Values from experiment

formula, source, bond length [Å]
"Ag8Al6Si6O24I2 (sodalite, for Ag-O)", lab-measured, 2.576
"(NH4)2PdCl4 (P4/mmm, tetragonal, for Pd-Cl)", lab-measured, 2.299
"NH4I (Pm-3m, CsCl type, ammonium ion centre to halide, for N-I)", lab-measured, 3.784
"C (graphite, for C-C, in the basal plane)", lab-measured, 1.415
"NbF5 (C2/m, MoF5 type, monoclinic, terminal fluorine, for Nb-F)", lab-measured, 1.77
"MoO2 (monoclinic MoO2 type, short cation-cation distance in alternating chain, for Mo-Mo)", lab-measured, 2.5
"Bi4Si3O12 (mean over 5 or 6 nearest O, for Bi-O)", lab-measured, 2.39
"K8Nb7P7O39 (P-1, shortest at Nb7 site, average structure of modulated phase, for Nb-O, 293 K)", lab-measured, 1.769
"CdTe (F-43m, derived from measured lattice constant, for Cd-Te)", lab-measured, 2.806
"LiGaS2 (Pna21, β-NaFeO2 type, shortest of four, for Li-S)", lab-measured, 2.29
C8K (for K-C), lab-measured, 3.07
"DyMn2Si2 (I4/mmm, ThCr2Si2 type, for Si-Si)", lab-measured, 2.687
"Ca2AlF7 (mean, 7-coordinate Ca2 site, for Ca-F)", lab-measured, 2.346
"KSeCN (within linear SeCN- ion, for C-N)", lab-measured, 1.12
"U (α, for U-U)", lab-measured, 2.75
Lu2O3 (for Lu-O), lab-measured, 2.23